Q: What Curie-Weiss temperature has been measured for TmH2.95 (polycrystal)?
A: -34 K.